Reported measurements

composition, source, hyperfine field [kOe]
"Fe3O4 (B sites, averaged Fe(II)/Fe(III), for Fe, 300 K)", experimental, 450
"Bi3Fe5O12 (film, tetrahedral 24d site, for Fe)", experimental, 421
"Fe3O4 (magnetite, tetrahedral A site, magnetite in rust formed in chloride solution, for Fe)", experimental, 489
Ni0.99Sn0.01 (for Sn), experimental, 18
"Fe3(PO4)2(OH)2(H2O)6 (ferrostrunzite, minority Fe3+ at the Mn position of strunzite structure, component S3, for Fe, 5 K)", experimental, 552
"FeF3 (R-3c, rhombohedral, for Fe)", experimental, 618
"AgFe2S3 (sternbergite, for Fe, 300 K)", experimental, 266
"FeVO4 (extrapolated to 0 K, for Fe, 0 K)", experimental, 470
"Fe2O3 (powder, hematite, natural, in sedimentary rock, possibly Al/Ti substituted, for Fe, 78 K)", experimental, 522
"Co0.93Fe0.07Si (Co sites with two Fe nearest neighbours, paramagnetic region, 1.5 kG applied, for Co, 0.037 K)", experimental, 380
"Ho2Fe17N2.6 (weighted average over sites, for Fe, 85 K)", experimental, 347
"Ni (near 0 K, for Ni, 0 K)", experimental, 75
"Co (Fe impurity in Co, for Fe, 4.2 K)", experimental, 329
"Fe3Si (Fe(II) site, for Fe, 85 K)", experimental, 205
"FeF3 (extrapolated to 0 K, for Fe, 0 K)", experimental, 622
"FeSiO3 (Pbca, orthopyroxene, M2 site, for Fe, 4.2 K)", experimental, 113